Experiments find that CdSe (apparent cyclotron mass for H perpendicular to c, photon energy 73.4 meV, above LO phonon energy, 150 to 300 K) has an electron mass of 0.114 m_e.